composition & method & refractive index \\
\hline
P2O5 (least principal value) & experiment & 1.599 \\
Zn(ClO4)2(H2O)6 (at 589 nm, hexagonal, in the basal plane) & experiment & 1.508 \\
Cu (at 1064 nm) & experiment & 0.414 \\
Al4SiO8 (2:1 mullite, approximate average index) & experiment & 1.66 \\
Na2HAsO4(H2O)7 (at 589 nm, monoclinic) & experiment & 1.4658 \\
ZnSe (at 10000 nm) & experiment & 2.4065 \\
SiO2 (at 627.8 nm, quartz, absolute index (relative to vacuum), along c, 578 K) & experiment & 1.55 \\
ZnO (at 589 nm, zincite, along c) & experiment & 2.029 \\